Laboratory data

When Bi2Ti4O11 is measured, the density is 6.1 g/cm³. Researchers measured NiSi (Pnma, orthorhombic, calculated from X-ray lattice constants) and found that its density is 5.97 g/cm³. Researchers measured B (given as specific gravity) and found that its density is 2.32 g/cm³. Researchers measured KPb2Br5 (P21/c, monoclinic) and found that its density is 5.619 g/cm³. Researchers measured B10H14 (293 K) and found that its density is 0.94 g/cm³. When BiTeI is measured, the density is 6.91 g/cm³. Researchers measured Hg (R-3m, A10, solid) and found that its density is 14.24 g/cm³. Researchers measured MoSi2 (ceramic, porosity 0 to 5%) and found that its density is 6.2 g/cm³. Researchers measured Al (commercial purity) and found that its density is 2.698 g/cm³. When LiI (Eu-doped scintillator) is measured, the density is 4.08 g/cm³. Researchers measured GaS (hexagonal, 298 K) and found that its density is 3.8 g/cm³. Researchers measured Al2(UO2)3(PO4)2(OH)6(H2O)10 (phuralumite, monoclinic) and found that its density is 3.5 g/cm³.